Laboratory data

compound	linear thermal expansion coefficient (measured) [10⁻⁶/K]
ThO2 (293 to 2773 K)	10.9
Zr (P63/mmc, α (hcp), in the basal plane)	5.6
TaS2 (α, 293 to 1273 K)	13.9
HgBr (along a, 300 K)	45
Tc (hcp, 293 K)	7
TaC (Fm-3m, NaCl type)	6.6
Pb5(PO4)3Cl (β, monoclinic apatite, along b, 1123 to 1173 K)	24.8
NaBrO3 (303 K)	34.3